Values from experiment

- SnO2 (film, UV-Vis spectrophotometry): optical gap (measured) 3.9 eV
- NiO (energy at half the first gap-excitation maximum, optical absorption from reflectivity): optical gap (measured) 3.8 eV
- CuGaSSe (temperature not clearly stated, probably 77 K, absorption): optical gap (measured) 1.9 eV
- Sb2Se3 (film, antimonselite, orthorhombic, 15 nm thick film, optical absorption): optical gap (measured) 1.3 eV
- ZnO (film, deposited at 200 C, not annealed, spectroscopic ellipsometry): optical gap (measured) 3.2 eV
- In2Se3 (α, 57 nm thick nanosheet): optical gap (measured) 1.4 eV
- CdS (film, predominantly hexagonal, chemical bath deposited, as grown, Cd-rich with hydroxide, fine-grained, electrolyte photocurrent spectroscopy): optical gap (measured) 2.3 eV
- GaP (300 K): optical gap (measured) 2.4 eV
- Sb0.14Ga0.86N (film, wurtzite, p-type, sputtered at 400 °C, nominal target composition, UV-Vis absorption): optical gap (measured) 2.8 eV
- Si0.967H0.033 (amorphous, film, hydrogenated a-Si:H, 3.3% H, undoped, magnetron sputtered): optical gap (measured) 1.8 eV
- Cu2O (film, cuprite, approximate, sputtered film, direct forbidden transition, Tauc plot, 298 K): optical gap (measured) 2.2 eV
- Si (amorphous, film, approximate; annealed just short of crystallization, or CVD at 550 C or above): optical gap (measured) 1.5 eV
- Ga2O3 (film, about 4.1 nm thick, printed from liquid Ga): optical gap (measured) 4.8 eV
- Cr2O3 (amorphous, film, direct-transition Tauc fit, as-deposited CVD film, ellipsometry): optical gap (measured) 3.2 eV
- SnO2 (P42/mnm, rutile, direct): optical gap (measured) 3.6 eV
- Si0.93Ge0.07 (amorphous, film, hydrogenated alloy): optical gap (measured) 1.6 eV
- SnO2 (film, doped with 3 wt% Sb): optical gap (measured) 3.7 eV
- GaN (film, as-grown 2 um epilayer on sapphire, sample A4U, optical transmission): optical gap (measured) 3.4 eV
- BiOI (from absorption edge): optical gap (measured) 1.8 eV
- Fe2O3 (R-3c, hematite): optical gap (measured) 2.3 eV
- ZrO2 (film, approximate onset of absorption, spectroscopic ellipsometry): optical gap (measured) 4.8 eV
- Cu2S (γ (chalcocite), indirect, converted from CdS, transmission and reflection, along b): optical gap (measured) 1.1 eV
- AgInS2 (300 K): optical gap (measured) 1.9 eV
- Cu3N (film, indirect, sputtered in pure N2 at 5.0 Pa, Tauc plot): optical gap (measured) 1.5 eV